Values from experiment

compound	unit cell (measured)
TiN (TiN type, face-centred cubic)	a = 4.24 Å
Na2CrO4 (orthorhombic)	a = 5.91 Å, b = 9.23 Å, c = 7.2 Å
K2HgFe(NO2)6	a = 10.22 Å
ErMn2Ge2 (I4/mmm, CeAl2Ga2 type)	a = 3.977 Å, c = 10.845 Å